Experimental results

As measured, CdTe (bulk, effective Rydberg) is found to have an exciton binding energy of 10.5 meV. MgO was studied experimentally, and its exciton binding energy equals 80 meV. As measured, CuBr is found to have an exciton binding energy of 105 meV. As measured, CdS (at or below 4.2 K) is found to have an exciton binding energy of 28 meV.